Values from experiment

Experiments find that Nb (bcc, 298 K) has a resistivity of 16 μΩ cm. Experiment gives Bi (273 K) a resistivity of 106.5 μΩ cm. Experiments find that Sn (A5, 298 K) has a resistivity of 11.5 μΩ cm. Experiments find that TiN (film, 90 nm film on MgO(001), sputtered at 500 C in 20% N2) has a resistivity of 12.4 μΩ cm. Experiment gives Cd (hcp) a resistivity of 7.6 μΩ cm. Experiments find that Fe0.311Ni0.689 (30 wt% Fe, 273 K) has a resistivity of 15.3 μΩ cm. Experiment gives Mo (Im-3m, bcc, 2600 K) a resistivity of 71.8 μΩ cm. Experiment gives Pt (1273 K) a resistivity of 43 μΩ cm. Experiments find that Cu0.977Al0.023 (alloy, composition converted from wt%, 400 K) has a resistivity of 5.37 μΩ cm. Experiment gives Ni (Fm-3m, cubic, 300 K) a resistivity of 6.844 μΩ cm. Experiments find that Al (given as conductivity) has a resistivity of 2.75 μΩ cm. Experiments find that Al67.8Pd22.2Re10.0 (icosahedral quasicrystal, 298 K) has a resistivity of 5560 μΩ cm. Experiment gives Mn (273 K) a resistivity of 140 μΩ cm. Experiment gives TiSi2 (Cmcm, C49, approximate) a resistivity of 75 μΩ cm. Experiments find that Pt0.826Rh0.174 (nominal 10 wt% Rh, 273 K) has a resistivity of 18.7 μΩ cm. Experiments find that Cu (298 K) has a resistivity of 1.712 μΩ cm.